Experiment gives BaZnSnSe4 (orthorhombic) a band gap of 1.9 eV.

Experiment gives CsSb (orthorhombic) a band gap of 0.6 eV.

Experiment gives CdS (F-43m, sphalerite) a band gap of 2.4 eV.

Experiments find that Mg2Sn has a band gap of 0.4 eV.

Experiment gives CdTe (direct) a band gap of 1.5 eV.

Experiment gives AlP (rounded value) a band gap of 2.5 eV.

Experiment gives CdSe (P63mc, wurtzite, 300 K) a band gap of 1.7 eV.

Experiments find that V2O3 (low-temperature insulating phase) has a band gap of 0.7 eV.

Experiments find that GaSe has a band gap of 2.0 eV.

Experiments find that InP (optical, 77 K) has a band gap of 1.4 eV.

Experiments find that CdS (film, from solar cell spectral response edge) has a band gap of 2.4 eV.

Experiments find that Sb2S3 (Pnma) has a band gap of 1.6 eV.